Task: give the experimental result for Sb2S1.05Se1.95 (powder).
Answer: unit cell a = 11.55 Å, b = 3.95 Å, c = 11.45 Å

Q: What unit cell has been measured for (NH4)3FeF6 (Fm-3m)?
A: a = 9.1 Å.

Task: give the experimental result for CdAl2S4 (tetragonal).
Answer: unit cell a = 5.552 Å

Task: give the experimental result for AgHgSI (high-temperature orthorhombic).
Answer: unit cell c = 7.071 Å

Task: give the experimental result for Er1.5Pr0.5Fe14C (tetragonal).
Answer: unit cell a = 8.755 Å, c = 11.838 Å

Task: give the experimental result for YNi2 (Fd-3m, C15).
Answer: unit cell a = 7.182 Å

Q: What unit cell has been measured for Ba (α, cI2, 298 K)?
A: a = 5.023 Å.

Q: What unit cell has been measured for Cu1.8S (Fm-3m, high digenite, 673 K)?
A: a = 5.593 Å.